Values from experiment

FeTiO3 by measurement -> heat of fusion 91 kJ/mol
TcO3F (derived from vapour pressure measurements) by measurement -> heat of fusion 22 kJ/mol
Rb3NdI6 by measurement -> heat of fusion 39 kJ/mol
Re2O7 by measurement -> heat of fusion 66 kJ/mol